Experimental results

## InAs0.91Sb0.09 (F-43m, zincblende, undoped 2.7 um epitaxial layer, 298 K)
Experimental results
elastic constant C44: 39 GPa

## NaCl
Experimental results
elastic constant C44: 13 GPa

## Al (293 K)
Experimental results
elastic constant C44: 28 GPa

## LiH (7Li isotope, adiabatic, 298 K)
Experimental results
elastic constant C44: 46 GPa